Experimental results

compound	effective paramagnetic moment (lab-measured) [μB]
Mg42Gd8Zn50 (F-type icosahedral quasicrystal, approximate value, for Gd)	8
Gd2O3 (for Gd)	7.85
La13Cu9V4O38.5 (P63/m, fit 30-220 K, for Cu)	1.28
Ce40La40Ru20 (amorphous, film, approximate, Curie-Weiss fit, for Ce)	1.5
Dy2O3 (for Dy)	10.6
EuTiO3 (powder, CaTiO3 type (perovskite), for Eu)	7.7
Pu2O3 (apparent value at this temperature, for Pu, 298 K)	1
Fe (fit above 1100 K, for Fe)	3.14